By experiment, one obtains for GaAs (3.3e+13 carriers per cm³, n-type, 77 K) an electron mobility of 174000 cm²/(V s). Measurements on SiC (P63mc, 6H, doping 1e16 cm-3, in the basal plane, 298 K) yield an electron mobility of 360 cm²/(V s). By experiment, one obtains for HgSe (298 K) an electron mobility of 20000 cm²/(V s). By experiment, one obtains for ZnO (P63mc, film, 3.3e+17 carriers per cm³, wurtzite, n-type, undoped, as-grown at 450 C by MOCVD) an electron mobility of 21.4 cm²/(V s). By experiment, one obtains for EuB6 (3e+19 carriers per cm³, Hall, 77 K) an electron mobility of 325 cm²/(V s). By experiment, one obtains for Hg0.7Cd0.3Te (film, 6e+15 carriers per cm³, n-type, Hg-annealed at 260 C, Hall, 300 K) an electron mobility of 3000 cm²/(V s). Measurements on SnSe (polycrystal, 3.9e+19 carriers per cm³, n-type, 2% Sb-doped, sintered nanostructured, 823 K) yield an electron mobility of 8.55 cm²/(V s). By experiment, one obtains for InP (film, 3.3e+16 carriers per cm³, n-type, unintentionally doped, MBE epitaxial layer, 300 K) an electron mobility of 3530 cm²/(V s). By experiment, one obtains for Ge (77 K) an electron mobility of 36500 cm²/(V s). Measurements on ZnO (300 K) yield an electron mobility of 226 cm²/(V s). By experiment, one obtains for GaAs (3.4e+17 carriers per cm³, n-type, Te-doped, melt-grown, Hall, 298 K) an electron mobility of 3400 cm²/(V s). By experiment, one obtains for TiO2 (I41/amd, anatase) an electron mobility of 15 cm²/(V s). By experiment, one obtains for Ga0.47In0.53As (film, 2.5e+15 carriers per cm³, nominally undoped n-type MOCVD epilayer on InP, nearly lattice-matched, Hall, 77 K) an electron mobility of 60000 cm²/(V s). By experiment, one obtains for TiO2 (approximate) an electron mobility of 1 cm²/(V s). By experiment, one obtains for Al0.10Ga0.90N (film, 8.8e+18 carriers per cm³, Si-doped, 0.1 um thick, 298 K) an electron mobility of 110 cm²/(V s). Measurements on Si (film, 5.8e+19 carriers per cm³, P-doped plasma-CVD, annealed at 600 C, 200 nm thick, vacancy-rich, Hall, 298 K) yield an electron mobility of 60.16 cm²/(V s). Measurements on PbS (largest measured, nearly pure, 300 K) yield an electron mobility of 550 cm²/(V s). By experiment, one obtains for C36Cs (average carrier mobility, donor graphite intercalation compound, in the basal plane, 300 K) an electron mobility of 1380 cm²/(V s). Measurements on GaAs (film, 1.4e+14 carriers per cm³, n-type OMCVD epilayer, carriers given as ND-NA, 77 K) yield an electron mobility of 123000 cm²/(V s). Measurements on Sn (grey, approximate) yield an electron mobility of 2000 cm²/(V s). By experiment, one obtains for BaO (approximate, Hall, 700 K) an electron mobility of 5 cm²/(V s). By experiment, one obtains for C (Fd-3m, film, diamond, n-type, homoepitaxial CVD, 6e18 cm-3 phosphorus donors, Hall, 298 K) an electron mobility of 70 cm²/(V s). Measurements on InP (low-field, 500 K) yield an electron mobility of 3000 cm²/(V s). By experiment, one obtains for In2O3 (amorphous, film, 4.4e+20 carriers per cm³, undoped, sputtered on unheated substrate) an electron mobility of 40.1 cm²/(V s).